## SiC (ceramic, α)
Measured results
Young's modulus: 400 GPa

## Mg (minimum over crystal directions, 298 K)
Measured results
Young's modulus: 42.9 GPa

## Mo (Im-3m, bcc)
Measured results
Young's modulus: 334 GPa

## AlN (whisker, along whisker axis, 298 K)
Measured results
Young's modulus: 345 GPa

## SiC (β, chemical vapor infiltrated matrix phase in composite)
Measured results
Young's modulus: 439.1 GPa

## W (Im-3m, bcc, wire)
Measured results
Young's modulus: 400 GPa

## LiF (298 K)
Measured results
Young's modulus: 129 GPa

## NbC0.97 (ceramic, hot-pressed, extrapolated to zero porosity, 298 K)
Measured results
Young's modulus: 510 GPa